Reported measurements

## SiC (P63mc, (000-1) face, 6H, n-type, C-face, contact annealed at 400 C, with Ni)
Measured results
Schottky barrier for electrons: 1.7 eV

## ZnO ((000-1) face, low defect density, remote oxygen plasma cleaned, ideality factor 1.00, with Pt)
Measured results
Schottky barrier for electrons: 0.39 eV

## GaAs (n-type, lower-barrier phase of inhomogeneous contact, etched surface with native oxide, as-deposited, with Al)
Measured results
Schottky barrier for electrons: 0.7 eV

## Si (n-type, approximate, with Au, 300 K)
Measured results
Schottky barrier for electrons: 0.8 eV